Values from experiment

By experiment, one obtains for SrMnF5(H2O) (mean terminal Mn-F; bridging bonds longer, for Mn-F) a bond length of 1.845 Å.
By experiment, one obtains for CaNi(CN)4(H2O)5 (C1-N1, within cyanide, for C-N) a bond length of 1.154 Å.
By experiment, one obtains for Mg(PO2Cl2)2(POCl3)2 (P-1, Mg-O(4), O of POCl3 group, for Mg-O) a bond length of 2.122 Å.
Measurements on SnS (distorted rock-salt, approximate, three short bonds, for Sn-S) yield a bond length of 2.64 Å.
By experiment, one obtains for W3V5O20 (C2/m, monoclinic, R-Nb2O5 type, shortest W-O, W(2) site, for W-O) a bond length of 1.65 Å.
Measurements on NiSeO4 (mean over SeO4 tetrahedron, for Se-O) yield a bond length of 1.67 Å.
By experiment, one obtains for BeO (hexagonal, for Be-O) a bond length of 1.65 Å.
By experiment, one obtains for AuTe2Cl (Cmcm, orthorhombic, for Au-Te) a bond length of 2.67 Å.
By experiment, one obtains for Ar (solid, for Ar-Ar) a bond length of 3.84 Å.
By experiment, one obtains for C (R-3m, rhombohedral graphite, within the layers, for C-C) a bond length of 1.421 Å.
By experiment, one obtains for TiFeSi (Ima2, ordered Fe2P-type superstructure, orthorhombic, shortest Ti-Si distance, for Ti-Si) a bond length of 2.554 Å.
By experiment, one obtains for ZrO2 (shortest of seven Zr-O distances, for Zr-O) a bond length of 2.033 Å.
Measurements on Eu2O3 (cubic, Mn2O3 type, for Eu-O) yield a bond length of 2.32 Å.
Measurements on CsCl (for Cs-Cl) yield a bond length of 3.57 Å.
Measurements on BaO2 (2 nearest O of 10-coordinate Ba, for Ba-O) yield a bond length of 2.68 Å.
Measurements on CaB3O4(OH)3(H2O) (P21, colemanite, ferroelectric, hydroxyl III, for O-H) yield a bond length of 1.03 Å.
Measurements on Th7S12 (P63/m, Th7S12 type, for Th-S) yield a bond length of 2.82 Å.
By experiment, one obtains for MgF2 (6-coordinated, for Mg-F) a bond length of 1.99 Å.
Measurements on Cs2Pt (Ni2In type, three nearest Cs, six more at 4.04 A, for Cs-Pt) yield a bond length of 3.28 Å.
By experiment, one obtains for KCl (for K-Cl) a bond length of 3.14 Å.
Measurements on Er (P63/mmc, hcp, for Er-Er, 298 K) yield a bond length of 3.47 Å.
Measurements on Cu6Fe2S8Sn (P-4m2, mawsonite, Fe(1) site, for Fe-S) yield a bond length of 2.26 Å.
Measurements on AlP (F-43m, zincblende, from lattice constant, for Al-P, 298 K) yield a bond length of 2.36 Å.
By experiment, one obtains for AgNpO2(SeO3) (β, Np(2) neptunyl bond, for Np-O) a bond length of 1.876 Å.